Measured properties

compound	piezoelectric coefficient d11 (measured) [pC/N]
La3Ga4.1Al0.9SiO14 (langasite type)	6.2
SiO2 (quartz, magnitude, sign printed as ±)	2.3
Sr3NbGa3Si2O14 (Ca3Ga2Ge4O14 type)	6.7
SiO2 (quartz, magnitude; sign printed as ±)	2.3
Sn2P2S6 (298 K)	244